Measured properties

[experimental] Na2Ca(SO4)2 (glauberite): monoclinic angle β = 112.2 °
[experimental] Ag7SnP3S12 (monoclinic): monoclinic angle β = 119.87 °